Values from experiment

compound	Poisson's ratio (measured)
Be (polycrystal, hot isostatically pressed, grade I-70H)	0.1
Al2O3 (R-3c, ceramic, corundum, 0% porosity, 298 K)	0.236
Al2O3 (polycrystal, trigonal, isotropic average from single-crystal data, 293 K)	0.233
H2O (hexagonal ice, Hill average of measured single-crystal constants, 257 K)	0.305
Pb (Fm-3m, fcc)	0.4
Mg (polycrystal, as-extruded, textured, shear polarised along extrusion direction, 298 K)	0.271
NaCl (Fm-3m, rock salt, from stiffness constants, along [100])	0.21
AgBr (Fm-3m, rock salt, Hill average of measured single-crystal constants, 300 K)	0.399
Si3N4 (amorphous, film)	0.25
Ba8Ni3.3Si42.7 (sample density 4.27 g/cm3, 298 K)	0.22
Si3N4 (ceramic, hot-pressed with MgO sintering aid, 298 K)	0.25
Ni (300 K)	0.299
CaF2 (fluorite, isotropic polycrystal average)	0.29
Zr (P63/mmc, hcp, commercially pure (unalloyed reactor grade and grade 702), 298 K)	0.35
Pb (treated as isotropic solid)	0.387
TaC0.994 (polycrystal, 298 K)	0.24
Si3N4 (ceramic, typical value)	0.26
SiC (ceramic, hot-pressed)	0.24
Si3N4 (ceramic, cutting-tool ceramic)	0.28
Cu (isotropic, typical value, 298 K)	0.34
NaCl (Fm-3m, polycrystal, NaCl structure, Voigt-Reuss-Hill average of single-crystal constants, 298 K)	0.255
Fe6N2 (ε)	0.32
Zn (P63/mmc, hcp)	0.235
Pb (isotropic-solid value)	0.387
W (nominal handbook value)	0.28
Mg2SiO4 (Pnma, olivine, Hill average from single-crystal elastic constants, 298 K)	0.239
CaCO3 (R-3c, calcite, Hill average of single-crystal stiffnesses, 298 K)	0.316
SiO2 (amorphous, quartz glass)	0.15
Si3N4 (ceramic, indicative value)	0.28
YBa2Cu3O6.2	0.187
Cu (298 K)	0.308
H2O (ice)	0.28